Reported measurements

composition	standard entropy (experimental) [J/(mol K)]
RbCl (298 K)	95
SnO2 (cassiterite, 298 K)	49
Ag2S (P21/c, acanthite, 298 K)	144
Pu2O3 (β (A), La2O3 type hexagonal)	163
SrO2 (298 K)	59
Cr7C3 (hexagonal, 298 K)	201
Sr(IO3)2(H2O)1 (298 K)	276
H2SiO3 (298.15 K)	130
FeBr2 (298 K)	141
WC (298 K)	32
CrCl3 (trigonal)	123
CaCl2 (298 K)	105
ThO2 (298 K)	65
Ca(NO3)2(H2O)2 (298 K)	269
MgS (298 K)	50
Sb4O6 (cubic, 298 K)	265
Fe (α, cubic, 298 K)	27
AgNO3 (298.15 K)	141
Gd (298 K)	68
BeAl2O4 (orthorhombic)	66
Cu2O (Pn-3m, cuprite, 298.15 K)	92
MgO (Fm-3m, periclase, 298 K)	26
Ag2O (298 K)	121
ZrN (298 K)	39
MnSeO3(H2O)2 (derived from solubility product and dissolution enthalpies, uncertainty 24.1, 298.15 K)	269
KBr (298 K)	97
NaAlSi3O8 (low albite, 298.15 K)	207
Pd (Fm-3m, fcc, 298.15 K)	38
FeO (298 K)	61
Sm2S3 (298.15 K)	179
PbI2 (298 K)	175
CdCl2(H2O)2.5 (monoclinic, 298 K)	233